Reported measurements

In the laboratory, SiC (at 589 nm, moissanite, greatest principal value) shows a refractive index of 2.7.
According to lab measurements, (NH4)2SO4 (at 589 nm, middle principal value, 298 K) has a refractive index of 1.5.
According to lab measurements, MgO (Fm-3m, cubic, far infrared, below TO phonon (static), 298 K) has a refractive index of 3.2.
According to lab measurements, NiPu(NO3)6(H2O)8 (at 589 nm, greatest principal value) has a refractive index of 1.6.